composition, source, density [g/cm³]
TiB, measured, 4.5
"PbTe (Fm-3m, rock-salt)", measured, 8.2